Experiment gives AgInSe2 (I-42d, film, chalcopyrite, direct allowed, substrate at 523 K, 12 nm crystallites, optical absorption) an optical gap of 1.2 eV.

Experiments find that ZnO (film, direct, undoped, grown at 140 C, transmittance) has an optical gap of 3.3 eV.

Experiment gives C (Fd-3m, diamond, fundamental absorption edge, high-purity type IIa) an optical gap of 5.4 eV.

Experiments find that As2S2Se (amorphous, photon energy where absorption coefficient is about 8 cm-1, optical transmission, 298 K) has an optical gap of 1.8 eV.

Experiment gives As32S34Se34 (amorphous, film, Tauc gap, as-deposited, unexposed, 125 nm thick, Tauc plot) an optical gap of 2.0 eV.

Experiment gives ZnSe (approximate one-photon absorption edge) an optical gap of 2.6 eV.

Experiments find that Cu0.2419In0.3111S0.0719Se0.3751 (film, chalcopyrite, direct, nanocrystalline 5-11 nm, p-type, off-stoichiometric EDAX composition, Tauc plot) has an optical gap of 1.2 eV.

Experiment gives ZrS3 (optical absorption) an optical gap of 2.2 eV.